Reported measurements

When BaCo2Fe16O27 (W-type) is measured, the magnetic order is ferrimagnetic.